Researchers measured Mg2Si and found that its static permittivity is 20.
When TiO2 (tetragonal, at 1 MHz) is measured, the static permittivity is 117.
Researchers measured RbH2AsO4 (neither constant stress nor constant strain, along a) and found that its static permittivity is 54.
When K3Li2Nb5O15 (4mm, along c, 303 K) is measured, the static permittivity is 100.
When TiO2 (P42/mnm, film, rutile, approximate, ALD film in MIM capacitor on RuO2, 298 K) is measured, the static permittivity is 140.
When Ba0.917Ca0.083TiO3 (ceramic, poled, along poling axis, constant stress, low signal, 298 K) is measured, the static permittivity is 1200.
When Sm0.9Y0.1TiNbO6 (ceramic, at microwave frequency) is measured, the static permittivity is 43.
When Zn2SiO4 (ceramic, willemite, microwave frequency, sintered at 1340 C) is measured, the static permittivity is 6.6.
Researchers measured SiO2 (quartz, static, along c) and found that its static permittivity is 4.5.
When InP (zincblende, 298 K) is measured, the static permittivity is 12.
When AlN (typical of most measurements) is measured, the static permittivity is 8.5.
Researchers measured LiNbO3 (film, sputtered, (006) textured, on Pt on silicon, along c) and found that its static permittivity is 30.
Researchers measured Sm2BaCu0.5Zn0.5O5 (ceramic, microwave dielectric ceramic) and found that its static permittivity is 13.
When SiO2 (along a, 298 K) is measured, the static permittivity is 4.5.
Researchers measured SiO2 (quartz, clamped (constant strain), along a, 2 K) and found that its static permittivity is 4.5.
Researchers measured Nb2O5 (amorphous, film, anodic oxide) and found that its static permittivity is 41.
Researchers measured Rb2CO3 (at 0.2 MHz, 292 K) and found that its static permittivity is 6.7.
When NaBr is measured, the static permittivity is 6.
Researchers measured Ba0.7Sr0.3TiO3 (10 kHz, zero bias after field cycle, ferroelectric phase, 293 K) and found that its static permittivity is 3860.
When ZnS (β) is measured, the static permittivity is 8.3.
When InSe is measured, the static permittivity is 11.
When La2O3 (film, thin film) is measured, the static permittivity is 27.
Researchers measured BN (vapour-deposited, anisotropic, at 1 MHz) and found that its static permittivity is 5.1.
When ZnS (F-43m, sphalerite, above 1 MHz) is measured, the static permittivity is 7.9.